Values from experiment

CoSb2O4 (PbPb2O4 type) | experimental | unit cell a = 8.51 Å, c = 5.92 Å
Kr (Fm-3m, cubic close packed, extrapolated to 0 K, 0 K) | experimental | unit cell a = 5.644 Å
BaGeSe3 | experimental | unit cell a = 7.02 Å, b = 14.13 Å, c = 6.05 Å
ZrSe2 (P-3m1, CdI2 type) | experimental | unit cell a = 3.773 Å